Reported measurements

Researchers measured Cr (film, at 10100 nm, plated on stainless steel, 298 K) and found that its reflectance is 90 %.
When Mn (at 406 nm) is measured, the reflectance is 54.3 %.
When Se (P3121, at 620 nm, trigonal, along c) is measured, the reflectance is 36.3 %.
Researchers measured Rh (at 600 nm, 15° incidence, silvered mirror reference, 298 K) and found that its reflectance is 77.5 %.
Researchers measured Cu12Sb4S13 (at 650 nm, tetrahedrite) and found that its reflectance is 30.2 %.
When Pb21Sb23S55Cl (at 640 nm, dadsonite, R2, higher of two polarised values) is measured, the reflectance is 39.9 %.
Researchers measured Al (film, at 578 nm) and found that its reflectance is 91.5 %.
When Au2Bi (Fd-3m, at 580 nm, maldonite) is measured, the reflectance is 56.9 %.
Researchers measured Ag2S (acanthite, white light, in air, polished section) and found that its reflectance is 32 %.
Researchers measured GeO2 (P42/mnm, at 546 nm, argutite (rutile type)) and found that its reflectance is 10.97 %.
Researchers measured Pd1.99As0.81Bi0.2 (at 589 nm, R2 polarisation, natural mineral) and found that its reflectance is 54.6 %.
Researchers measured Bi (at 470 nm) and found that its reflectance is 62.4 %.
Researchers measured BaCO3 (at 22000 nm, witherite, natural crystal, in the basal plane) and found that its reflectance is 4.5 %.
Researchers measured Si (at 633 nm, mainly polished surfaces, 298 K) and found that its reflectance is 35 %.
Researchers measured Mo (at 10600 nm, polished mirror, 1.8 nm smoothness) and found that its reflectance is 98.3 %.
Researchers measured SiC ((0001) face, at 400 nm, in the basal plane) and found that its reflectance is 21.8 %.
Researchers measured Cu5FeS4 (at 650 nm, bornite) and found that its reflectance is 25.8 %.
Researchers measured Hf (at 1240 nm, along c) and found that its reflectance is 54.5 %.
Researchers measured Al (film, at 600 nm) and found that its reflectance is 91.2 %.
Researchers measured Pt2FeNi (at 420 nm, tetragonal) and found that its reflectance is 56.5 %.
Researchers measured Ti3O5 (at 589 nm, anosovite, minimum of anisotropic reflectance) and found that its reflectance is 9.4 %.
When Ag4SeS (at 370 nm, aguilarite, in air, unpolarised, mean of natural mineral) is measured, the reflectance is 34.6 %.
Researchers measured Pd2Sn (Pnma, at 420 nm, paolovite, R1 polarisation, natural mineral) and found that its reflectance is 44.4 %.
When Nb (at 551 nm) is measured, the reflectance is 50.5 %.
When Ag (at 550 nm, polished native silver, in air) is measured, the reflectance is 88.5 %.
When PdAsSe (at 470 nm, kalungaite, in air, natural mineral) is measured, the reflectance is 47.5 %.
When Ir (at 488 nm) is measured, the reflectance is 67 %.
When Pt (at 546 nm, native platinum, cubic) is measured, the reflectance is 70.4 %.
Researchers measured Cr (at 10000 nm, 25 deg incidence, bright metal surface, 298 K) and found that its reflectance is 93.5 %.
Researchers measured NiS (at 625 nm, millerite, unpolarised, mean over natural ore grains) and found that its reflectance is 55.8 %.
Researchers measured Mo (at 700 nm, polished, arc melted, relative to magnesium carbonate, 9° incidence, 298 K) and found that its reflectance is 58 %.
Researchers measured Al (film, at 10000 nm, freshly evaporated mirror coating) and found that its reflectance is 98.7 %.